{"formula": "Al2O3 (R-3c, sapphire, in the basal plane, 300 K)", "source": "experimental", "linear thermal expansion coefficient [10⁻⁶/K]": 4.8}
{"formula": "Cd (200 K)", "source": "experimental", "linear thermal expansion coefficient [10⁻⁶/K]": 29.8}